Experimental results

- PbTe3Cl2 (at 580 nm, radhakrishnaite, R1, lower of the two polarised values): reflectance (experimental) 31.8 %
- Bi7Te3 (R-3m, at 640 nm, hedleyite, R2 of anisotropic polished section, natural mineral): reflectance (experimental) 68.2 %
- SiO2 (quartz): reflectance (experimental) 4.5 %
- Pb3Sb8S15 (C2/c, at 700 nm, fülöppite, R1, lower polarised reflectance): reflectance (experimental) 26.5 %